- HoAsO4 (I41/amd, zircon type): Néel temperature (experimental) 0.56 K
- CsCoCl3(H2O)2 (from power-law fit of sublattice magnetisation): Néel temperature (experimental) 3.4 K
- NH4MnF4(H2O) (magnetic ordering temperature): Néel temperature (experimental) 7.8 K
- ZnFe2O4 (spinel): Néel temperature (experimental) 9 K
- Er (to c-axis modulated structure): Néel temperature (experimental) 80 K
- UGa3 (Pm-3m, AuCu3 type): Néel temperature (experimental) 67 K
- CrSe: Néel temperature (experimental) 300 K
- MnFeO3: Néel temperature (experimental) 78 K